Table 9. Band gap of some solids
Material	E_g (eV)
Tl2GeTe5	0.17
KCu4S2Te	0